Forbidden gap
- Au5Sn: 0 eV
- Cs2SnAs2Se9: 1.45 eV
- Ca2SnS4: 2.32 eV
- Cu2HgSnSe4: 0.17 eV
- CsInSnS4: 2.92 eV
- Ce2Sn5: 0 eV